[measured] NaAl(MoO4)2 (monoclinic): unit cell = b = 5.34 Å, c = 13.15 Å
[measured] MnO(OH) (manganite, B21/d setting): unit cell = a = 8.84 Å, b = 5.23 Å, c = 5.74 Å
[measured] Ti0.545N0.455 (film, annealed at 700 C, compressive stress 0.40 GPa): unit cell = a = 4.24 Å
[measured] Co0.422Ga0.578 (Pm-3m, CsCl type): unit cell = a = 2.85 Å
[measured] Li2SO4 (monoclinic): unit cell = a = 8.24 Å, b = 4.95 Å, c = 8.44 Å
[measured] Pb9Cu8Ag3Cl21O8(H2O)9 (tetragonal): unit cell = a = 15.4 Å
[measured] FeNa3Se3 (Na3FeS3 type): unit cell = a = 7.45 Å, b = 7.18 Å, c = 13.08 Å
[measured] Fe11B5Ir4 (Fe3C type): unit cell = a = 5.43 Å, b = 6.89 Å, c = 4.6 Å
[measured] Cu3Al4(PO4)2(OH)12(H2O)2 (sieleckiite, monoclinic): unit cell = a = 11.71 Å, b = 6.92 Å, c = 9.83 Å
[measured] PbSeO3 (molybdomenite): unit cell = a = 6.86 Å, b = 5.48 Å, c = 4.5 Å
[measured] CrSi2 (P6222, C40): unit cell = a = 4.42 Å
[measured] Cs6P6O18 (cubic, space group unknown): unit cell = a = 25.16 Å
[measured] CaAl2Si2O8 (anorthite, triclinic): unit cell = a = 8.18 Å, b = 12.87 Å, c = 14.17 Å
[measured] ThAl(UO2)7O2(PO4)4(OH)5(H2O)15 (althupite, triclinic): unit cell = a = 10.94 Å, b = 18.57 Å, c = 13.5 Å
[measured] Rb2Nb8O21 (orthorhombic): unit cell = a = 7.55 Å, b = 13 Å, c = 7.78 Å
[measured] Li0.35Zn0.2Ni0.1Fe2.35O4 (spinel): unit cell = a = 8.41 Å
[measured] LaAl4 (I4/mmm, BaAl4 type): unit cell = a = 4.43 Å, c = 10.23 Å
[measured] TiAl3 (I4/mmm, D0_22): unit cell = c = 8.6 Å
[measured] Ce (P63/mmc, hcp, 298 K): unit cell = a = 3.65 Å
[measured] KAlSi3O8 (orthoclase): unit cell = a = 8.62 Å, b = 13 Å, c = 7.19 Å
[measured] BaCoO2.85 (hexagonal): unit cell = a = 5.59 Å, c = 4.82 Å
[measured] HAl(UO2)4(AsO4)4(H2O)40 (arsenuranospathite): unit cell = a = 7.16 Å, c = 30.37 Å
[measured] Ta0.8Mo0.2 (polycrystal, arc melted): unit cell = a = 3.26 Å
[measured] Cs3Sb (Cu3Al type, completely ordered cell): unit cell = a = 9.12 Å
[measured] Zn0.4Cd1.6SnO4 (Fd-3m, spinel): unit cell = a = 9.05 Å
[measured] BaCdS2 (orthorhombic): unit cell = a = 7.28 Å, b = 4.17 Å, c = 13.92 Å
[measured] Li3P (hexagonal): unit cell = a = 4.26 Å
[measured] Ba2NF (rocksalt-based): unit cell = a = 5.69 Å
[measured] Lu(PO3)3 (monoclinic C-form, Ic setting): unit cell = a = 11.25 Å, b = 19.86 Å, c = 10.02 Å
[measured] BaCeO3 (perovskite, pseudocubic cell, 1 formula unit): unit cell = a = 4.4 Å
[measured] Pd3P (cementite type, P-rich end of homogeneity range): unit cell = a = 5.98 Å, b = 7.44 Å, c = 5.16 Å
[measured] KAlSi3O8 (orthoclase): unit cell = a = 8.56 Å, b = 12.94 Å, c = 7.21 Å